Measured properties

- Fe2O3 (R-3c, hematite (alpha, corundum structure), spin-canted, weak ferromagnetism; printed as Curie temperature): Néel temperature (experimental) 675 °C
- NiO (face centered cubic): Néel temperature (experimental) 252 °C
- FeOOH (akaganeite (β)): Néel temperature (experimental) 20 °C
- CoO (face centered cubic): Néel temperature (experimental) 18 °C
- LaFeO3 (perovskite): Néel temperature (experimental) 460 °C
- Fe2O3 (R-3c, hematite (α, corundum type), upper limit of canted weak ferromagnetism): Néel temperature (experimental) 675 °C